Laboratory data

formula & method & unit cell \\
\hline
TiSb (P63/mmc, NiAs type) & experiment & a = 4.07 Å \\